Experimental results

## TiB2 (hexagonal)
Experimental results
Poisson's ratio: 0.104

## NiTi (from cubic elastic compliances, -s12/s11, along [100])
Experimental results
Poisson's ratio: 0.44

## Co (polycrystal, derived from measured elastic moduli)
Experimental results
Poisson's ratio: 0.31

## Si (Fd-3m, diamond, along [100], 300 K)
Experimental results
Poisson's ratio: 0.28